Values from experiment

Researchers measured In2S3 and found that its melting point is 1098 °C.
When ZrCl4 (triple point) is measured, the melting point is 437 °C.
When Ca12Al14O33 (α (mayenite), cubic) is measured, the melting point is 1455 °C.
Researchers measured KHSO4 and found that its melting point is 214 °C.